Values from experiment

- Ge (third acceptor level, substitutional, 3-/2-, for Cu): defect level below the conduction band (measured) 0.26 eV
- KBr (thermal ionization energy of F' centre, from thermal lifetime, for F' centre (anion vacancy with two electrons)): defect level below the conduction band (measured) 0.34 eV
- GaAs (film, donor, thermal ionization energy from emission rates, undoped n-type MOCVD layer, for EL2 defect): defect level below the conduction band (measured) 0.75 eV
- Si (Fd-3m, diamond, acceptor, for Pt): defect level below the conduction band (measured) 0.25 eV
- InP (deep acceptor, substitutional Fe, for Fe): defect level below the conduction band (measured) 0.65 eV
- SiC (P63mc, film, 4H, single acceptor (-/0), Z2, cubic site, under illumination, n-type, for C vacancy): defect level below the conduction band (measured) 0.45 eV
- GaAs (simple donor, ionization energy, for Sn): defect level below the conduction band (measured) 0.006 eV
- C (Fd-3m, diamond, deep donor, approximate value, for nearest-neighbour substitutional N pair (A centre)): defect level below the conduction band (measured) 4 eV
- ZnO (E2 level, tentative assignment, iron-related, for Fe): defect level below the conduction band (measured) 0.19 eV
- SiC (P63mc, 4H, Z1/2 centre, for C vacancy): defect level below the conduction band (measured) 0.6 eV
- Si (donor, high-energy proton-implanted and annealed, for hydrogen-associated shallow donor): defect level below the conduction band (measured) 0.035 eV
- Si (floating-zone n-type, irradiated, for phosphorus-vacancy pair (E center)): defect level below the conduction band (measured) 0.4 eV
- Si (acceptor, for Mn-Au pair): defect level below the conduction band (measured) 0.24 eV
- Si (radiation-induced, for divacancy): defect level below the conduction band (measured) 0.23 eV
- Si (n-type, high carbon content, for substitutional phosphorus-interstitial carbon pair): defect level below the conduction band (measured) 0.3 eV
- GaAs (deep acceptor, semi-insulating, Arrhenius activation energy (extrapolated to 0 K), mean of several samples, for Cr): defect level below the conduction band (measured) 0.78 eV
- Si (donor, substitutional, for P): defect level below the conduction band (measured) 0.045 eV
- Si (electron trap E(175), activation energy, n-type, for Ti-H complex): defect level below the conduction band (measured) 0.34 eV
- GaN (N-vacancy-related, compatible with extended defects, for N vacancy): defect level below the conduction band (measured) 0.23 eV
- SiC (6H, donor, for Ti-N pair): defect level below the conduction band (measured) 0.6 eV
- Si (acceptor, electron-irradiated crucible-free zone-melted crystal, approximate value, for vacancy-impurity complex (impurity nuclear spin 1/2)): defect level below the conduction band (measured) 0.43 eV
- Si (double donor, neutral charge state, isolated substitutional, for S): defect level below the conduction band (measured) 0.32 eV
- Si (donor (+/0), interstitial, for C): defect level below the conduction band (measured) 0.9 eV
- CdSe (donor, for Se vacancy): defect level below the conduction band (measured) 0.14 eV
- Si (acceptor, Co2- level, for Co): defect level below the conduction band (measured) 0.53 eV
- SiC (P63mc, 6H, donor, for P): defect level below the conduction band (measured) 0.14 eV
- Si (n-type, for Mo): defect level below the conduction band (measured) 0.26 eV
- InP (acceptor, isolated substitutional, for Fe): defect level below the conduction band (measured) 0.65 eV
- GaP (donor, for Te): defect level below the conduction band (measured) 0.093 eV
- Si (donor, ground state, for Bi): defect level below the conduction band (measured) 0.069 eV
- GaN (deep donor, neutron irradiated, for Ga interstitial): defect level below the conduction band (measured) 0.8 eV
- Si (for Sb-vacancy pair): defect level below the conduction band (measured) 0.4 eV